compound, source, electron mass [m_e]
"SiC (P63mc, 6H, in the basal plane)", measured, 0.35
"KI (Fm-3m, rock salt, band mass, not polaron mass)", measured, 0.33